Measured properties

Fe (Im-3m, α, A2, heat of sublimation at 298 K, 298 K) | experimental | cohesive energy 99.3 kcal/mol